Laboratory data

Experiment gives Fe3O4 (Fd-3m, magnetite, heated in pure helium) a Curie temperature of 575 °C.

Experiments find that Fe0.942Si0.058 (cube-textured sheet) has a Curie temperature of 738 °C.

Experiments find that Ni (99.98% pure) has a Curie temperature of 353 °C.

Experiments find that BaFe11.2Co0.4Zr0.4O19 (powder, M-type hexaferrite, treated at 975 C) has a Curie temperature of 343 °C.

Experiments find that Ca2CrMoO6 (ordered perovskite) has a Curie temperature of -125 °C.

Experiments find that Fe66Co18B15Si1 (amorphous) has a Curie temperature of 415 °C.

Experiment gives Ni0.438Fe0.562 (polycrystal, solid solution, composition converted from nominal wt%, annealed in H2 at 1140 C) a Curie temperature of 460 °C.

Experiment gives Li0.55Zn0.2Ti0.2V0.05Fe2O4 (Fd-3m, ceramic, spinel) a Curie temperature of 462 °C.

Experiment gives BaFe12O19 (ceramic, commercial anisotropic magnet) a Curie temperature of 450 °C.

Experiments find that Co0.17Pt0.83 (slowly cooled alloy) has a Curie temperature of 53 °C.

Experiment gives MnSb (P63/mmc, film, NiAs type, laser-quenched sputtered film, strained) a Curie temperature of 275 °C.

Experiment gives Fe0.513Co0.487 (approximate, nominal Fe-50 wt% Co) a Curie temperature of 980 °C.

Experiments find that Li0.39Zn0.2Ni0.02Fe2.39O4 (ceramic, spinel) has a Curie temperature of 584 °C.

Experiment gives Y2Fe14B a Curie temperature of 290 °C.

Experiments find that Ni0.3Zn0.7Fe2O4 (approximate) has a Curie temperature of 180 °C.

Experiments find that Ni0.802Fe0.168W0.031 (W-Permalloy, converted from wt.%) has a Curie temperature of 414 °C.

Experiments find that Fe3O4 (film, phase formed by reduction in vacuum within an annealed Fe2O3-K2O-Bi2O3 film) has a Curie temperature of 580 °C.

Experiments find that Fe3O4 (Fd-3m, magnetite, inverse spinel, stoichiometric) has a Curie temperature of 586 °C.

Experiments find that Ni0.548Fe0.452 has a Curie temperature of 540 °C.

Experiments find that Fe2.82Ti0.18O4 (Fd-3m, inverse spinel) has a Curie temperature of 475 °C.

Experiments find that Li0.8Zn0.1Fe1.3Mn0.02Ti0.7Al0.1O4 (ceramic) has a Curie temperature of 199 °C.

Experiments find that Ni0.36Zn0.64Fe2O4 (ceramic, spinel) has a Curie temperature of 125 °C.

Experiments find that Ni0.7795Fe0.1489Cu0.0468Mo0.0248 has a Curie temperature of 400 °C.

Experiments find that Fe0.879Si0.121 (polycrystal, rapidly quenched, 6.5 wt% Si) has a Curie temperature of 700 °C.